Reported measurements

formula, source, heat capacity [J/(mol K)]
Bi2O3 (273 K), measured, 109.27
BaO (298.15 K), measured, 47.4
"Mg3Al2Si3O12 (Ia-3d, pyrope, 298 K)", measured, 325.5
Er (298 K), measured, 28.4
"Sn (mean over range, 273 to 373 K)", measured, 28.5
"Sb2S3 (Pnma, D5_8 type, 298 K)", measured, 119.8
AlB12 (tetragonal), measured, 149.6
Yb (293 K), measured, 25.35
"SiC (β, cubic, 298 K)", measured, 26.9
MoO3, measured, 75.14
Mn2O3 (291 K), measured, 106
"Ag1.99S (powder, 296.15 K)", measured, 76.1